Pb₇Sb₈S₁₉ has a 1.4 eV band gap.

SbSeI is known to have a band gap of approximately 1.7 eV.